## (CeO2)0.9(Sm2O3)0.1 (Fm-3m, fluorite, for O)
Experimental results
activation energy of ionic conduction: 75 kJ/mol